Measured properties

As measured, Fe (α, calorimetric, 0 to 4.5 K) is found to have a Debye temperature of 465 K.
As measured, Ba8Zn7.7Ge38.3 (clathrate, diffraction) is found to have a Debye temperature of 267 K.
As measured, Ca (Fm-3m, fcc, low-temperature limit) is found to have a Debye temperature of 250 K.
As measured, Xe (solid) is found to have a Debye temperature of 60 K.
FeS2 (mean value fitted over temperature range, calorimetric, 22 to 57 K) was studied experimentally, and its Debye temperature equals 645 K.
Nb (Im-3m, bcc, 298 K) was studied experimentally, and its Debye temperature equals 260 K.
Fe2SiO4 (elastic, 300 K) was studied experimentally, and its Debye temperature equals 511 K.
As measured, Ce (P63/mmc, dhcp) is found to have a Debye temperature of 146 K.